compound	refractive index (measured)
AsS (at 589 nm, realgar, anisotropic crystal)	2.6
BaCl2 (at 589 nm, monoclinic)	1.7
SiO2 (at 589 nm, high cristobalite (α-cristobalite in the source's naming), high-temperature cubic phase)	1.5
Na6Mg2(SO4)(CO3)4 (Fd-3, at 589 nm, tychite)	1.5
CaLa4(SiO4)3O (P63/m, Nd-doped laser crystal, along c)	1.8
Na0.408Ca0.592Al1.592Si2.408O8 (at 589 nm, plagioclase (labradorite), low temperature modification, least principal value)	1.6
MgF2 (at 2000 nm, tetragonal, along c)	1.4
TiO2 (Pbca, at 436 nm, brookite, greatest principal value, 298 K)	2.9
NaCa3(UO2)(SO4)(CO3)3F(H2O)10 (Cmmm, at 589 nm, schroeckingerite, synthetic, middle principal value)	1.5
CaBa(CO3)2 (at 589 nm, along c)	1.5
CaMg0.8Fe0.2(CO3)2 (at 589 nm, parankerite, along c)	1.5
CaAl2Si7O18(H2O)7 (at 589 nm, stilbite, mean of the principal indices)	1.5